Al (293 to 473 K) | measured | linear thermal expansion coefficient 25.5 10⁻⁶/K
Zr (P63/mmc, hcp α, along a) | measured | linear thermal expansion coefficient 5.2 10⁻⁶/K
Cu (commercial wire, typical value) | measured | linear thermal expansion coefficient 16 10⁻⁶/K
ZrO2 (ceramic, engineering ceramic) | measured | linear thermal expansion coefficient 10 10⁻⁶/K
Au (film, electroless deposit) | measured | linear thermal expansion coefficient 14 10⁻⁶/K
NbO2 (I41/a, low-temperature tetragonal, pseudorutile cell axis, along a, 373 K) | measured | linear thermal expansion coefficient 2.5 10⁻⁶/K
Be12Ta (provisional recommended values, ±10%, 1700 K) | measured | linear thermal expansion coefficient 18.5 10⁻⁶/K
La0.6Sr0.4FeO3 (ceramic, perovskite, oxygen-deficient (3-delta), 298 to 1023 K) | measured | linear thermal expansion coefficient 12.65 10⁻⁶/K